Y3Fe5O12 (Ia-3d, garnet, a site, for Fe, 85 K) by measurement -> hyperfine field 53.5 T
YCo11.8Fe0.2B6 (18h site, sextet h1, for Fe, 4.2 K) by measurement -> hyperfine field 14.3 T
Fe (dilute 175Hf impurity implanted in Fe host; field sign negative, for Hf) by measurement -> hyperfine field 73.6 T
LaFe0.2Co11.8B6 (mean over Fe sites, for Fe) by measurement -> hyperfine field 15.8 T
IrF6 (for Ir) by measurement -> hyperfine field 185 T
MnFe2O4 (polycrystal, larger-field, weaker of two overlapping sextets, for Fe, 293 K) by measurement -> hyperfine field 47 T
BaCr3Fe9O19 (P63/mmc, magnetoplumbite, 4f2 site, for Fe, 298 K) by measurement -> hyperfine field 50.2 T
Fe (Co-59 impurity in Fe host, for Co, 4.2 K) by measurement -> hyperfine field 30 T
Fe3O4 (magnetite, tetrahedral Fe3+ site (plus unpaired octahedral Fe3+), natural slightly non-stoichiometric meteoritic magnetite, for Fe, 300 K) by measurement -> hyperfine field 49.22 T
Fe5Ge3 (P63/mmc, β, B8_2, 2a site, for Fe, 84 K) by measurement -> hyperfine field 13.7 T
NpSn3 (for Np, 4.2 K) by measurement -> hyperfine field 55 T
Ta0.8Fe0.2S3 (monoclinic, chain II site, field-induced, in 2.5 T applied field, for Fe, 4.2 K) by measurement -> hyperfine field 0.38 T
EuFe4P12 (Im-3, filled skutterudite, for Eu) by measurement -> hyperfine field 67 T
PrNi (at dilute 144Pm impurity nuclei, low temperature, for Pm) by measurement -> hyperfine field 185 T
CoGa1.8Fe0.2O4 (Fd-3m, spinel, A site, mean, zero applied field, low temperature, for Fe) by measurement -> hyperfine field 46.2 T
SrFe12O19 (P63/mmc, powder, magnetoplumbite, 2a site, for Fe, 298 K) by measurement -> hyperfine field 51.3 T